Q: What density has been measured for BaB2O4 (X-ray density)?
A: 3.751 g/cm³.

Q: What density has been measured for Pu (Fddd, γ, X-ray density, 483 K)?
A: 17.19 g/cm³.

Q: What density has been measured for Bi0.92Pb0.04Ag0.02Se0.86S0.14 (nevskite, calculated from cell)?
A: 7.85 g/cm³.

Q: What density has been measured for K2O (cubic, 293 K)?
A: 2.32 g/cm³.

Task: give the experimental result for BaZrSi3O9 (P-6c2, bazirite, synthetic).
Answer: density 3.85 g/cm³

Q: What density has been measured for Al (approximate mean of several sources)?
A: 2.67 g/cm³.

Q: What density has been measured for SiC (α, hexagonal, theoretical)?
A: 3.21 g/cm³.

Task: give the experimental result for H2Ca4Mg(AsO4)4(H2O)12 (picropharmacolite).
Answer: density 2.62 g/cm³

Q: What density has been measured for Ca2ZnSi2O7 (hardystonite, natural mineral with minor Mg, Mn, Fe)?
A: 3.396 g/cm³.

Task: give the experimental result for RhSbSe (pyrite type, ordered, 298 K).
Answer: density 8.56 g/cm³

Q: What density has been measured for Pb7Bi4Se13 (monoclinic, calculated from X-ray cell, 298 K)?
A: 7.96 g/cm³.

Q: What density has been measured for CaFeSi2O6 (C2/c, hedenbergite, specific gravity of natural mineral)?
A: 3.56 g/cm³.

Q: What density has been measured for Li2BeSiO4 (liberite)?
A: 2.688 g/cm³.

Task: give the experimental result for Dy6Ge2.5S14 (hexagonal, Dy6Ge2.5S14 type).
Answer: density 5.59 g/cm³

Q: What density has been measured for EuCl2 (Pnma, orthorhombic)?
A: 4.86 g/cm³.

Task: give the experimental result for Pb6Bi2S9 (aschamalmite, calculated from cell data).
Answer: density 7.33 g/cm³

Task: give the experimental result for As2S3 (orpiment, specific gravity of mineral).
Answer: density 3.5 g/cm³

Task: give the experimental result for CaTiO3 (298 K).
Answer: density 3.98 g/cm³

Q: What density has been measured for Zn (298 K)?
A: 7.112 g/cm³.

Q: What density has been measured for CaO (theoretical (fully dense))?
A: 3.35 g/cm³.

Task: give the experimental result for Cs2In6Ge3Te14 (trigonal, X-ray density).
Answer: density 5.3 g/cm³

Q: What density has been measured for Be (at STP)?
A: 1.8477 g/cm³.

Q: What density has been measured for Zr (α, low in hafnium)?
A: 6.505 g/cm³.

Task: give the experimental result for Na4ZrSi6O15(OH)2(H2O) (Pnc2, terskite, measured specific gravity).
Answer: density 2.71 g/cm³